Measured properties

BaSO4 (barite, 298 K) by measurement -> elastic constant C33 105.48 GPa
P (black phosphorus, axis 3 layer normal) by measurement -> elastic constant C33 70 GPa
Ba2Si2TiO8 (fresnoite, 298 K) by measurement -> elastic constant C33 100 GPa
CdS (P63mc, wurtzite) by measurement -> elastic constant C33 93.7 GPa